| Material | Bandgap (eV) |
|---|---|
| yttrium oxide sulfide (Y2O2S) | 4.7 |
| strontia (SrO) | 5.8 |